- Mg3B7O13Cl (boracite): density (measured) 3 g/cm³
- Pt (approximate average value, 277 K): density (measured) 21.4 g/cm³
- Y2O3 (Nd-doped, 2.7e20 Nd per cm3, 296 K): density (measured) 5.057 g/cm³
- PuS2: density (measured) 7.97 g/cm³